Experimental results

## CoAs3 (at 589 nm, skutterudite)
Measured results
reflectance: 53.8 %

## Ag (at 400 nm, polished surface, 293 K)
Measured results
reflectance: 87.5 %

## Cu3AsS4 (at 700 nm, enargite, maximum)
Measured results
reflectance: 30 %

## Cr (at 700 nm, polished surface)
Measured results
reflectance: 56 %

## Au (film, at 1938 nm)
Measured results
reflectance: 98 %

## Cu (at 2000 nm, polished or electroplated surface, near-normal incidence)
Measured results
reflectance: 95.5 %

## Ni (at 619.9 nm)
Measured results
reflectance: 64.9 %

## SnSb (at 580 nm, stistaite, polished section)
Measured results
reflectance: 81.3 %

## CaMn2O4 (at 650 nm, marokite, maximum of anisotropic reflectance, polished section)
Measured results
reflectance: 17.9 %

## Ir (at 472 nm, cubic, natural mineral grain)
Measured results
reflectance: 78.2 %

## Ge (at 2480 nm)
Measured results
reflectance: 36.7 %

## PdCuBiS3 (Pnma, at 650 nm, malyshevite, R2 polarisation)
Measured results
reflectance: 34.6 %

## FeSe2 (Pnnm, at 640 nm, ferroselite, R2, higher of two polarisations)
Measured results
reflectance: 56.6 %

## Fe (at 619.9 nm)
Measured results
reflectance: 56.3 %

## NiTeSe (P-3m1, at 580 nm, kitkaite, R2, higher of the anisotropic pair)
Measured results
reflectance: 60.3 %

## Ag (film, at 550 nm, chemically deposited, fresh thick layer)
Measured results
reflectance: 92 %

## Fe2O3 (at 535 nm, α)
Measured results
reflectance: 29 %

## Cu (at 2000 nm, polished, near-normal incidence)
Measured results
reflectance: 95.5 %

## Pb14Ag5Sb21S48 (P21/c, at 580 nm, fizélyite, R2, higher of two polarised reflectances)
Measured results
reflectance: 43.8 %

## As4S (at 700 nm, duranusite, R1, lower of two polarisations)
Measured results
reflectance: 27.1 %

## FeAs2 (Pnnm, at 400 nm, loellingite, R2, polarised, natural mineral)
Measured results
reflectance: 55.5 %

## Au (film, at 800 nm)
Measured results
reflectance: 98 %

## Au (film, at 500 nm, polished electroplated coating)
Measured results
reflectance: 47 %

## Cu8Bi12S22 (C2/m, at 580 nm, hodrushite, R1, polished section)
Measured results
reflectance: 37.8 %